## Ge (cubic)
Measured results
zone-centre LO phonon: 9 THz

## BeO
Measured results
zone-centre LO phonon: 33 THz